Measurements on Ag (1023 K) yield a mean surface energy of 1.14 J/m².